Laboratory data

Task: give the experimental result for Gd0.50Er0.50NiAl.
Answer: Curie temperature 25 K

Task: give the experimental result for Dy2Fe17C2.5 (P63/mmc, Th2Ni17 type, C content approximate).
Answer: Curie temperature 674 K

Task: give the experimental result for ErMn0.2Fe0.8O2.8F0.2.
Answer: Curie temperature 595 K

Q: What Curie temperature has been measured for Mn3.5Co0.5N (polycrystal, antiperovskite, ferrimagnetic ordering; second transition to noncollinear phase at 256 K)?
A: 400 K.

Q: What Curie temperature has been measured for Fe2O3 (maghemite (γ), inverse spinel)?
A: 950 K.

Task: give the experimental result for Fe2P.
Answer: Curie temperature 215 K

Task: give the experimental result for YCo12B6.
Answer: Curie temperature 151.5 K

Q: What Curie temperature has been measured for Co0.7Ni0.3Fe2O4?
A: 831 K.

Q: What Curie temperature has been measured for MoMn2B4?
A: 590 K.

Task: give the experimental result for Fe (bcc, bulk).
Answer: Curie temperature 1043 K

Task: give the experimental result for La0.67Sr0.33MnO3 (perovskite).
Answer: Curie temperature 370 K

Q: What Curie temperature has been measured for Ni0.78Fe0.195Mn0.025?
A: 832 K.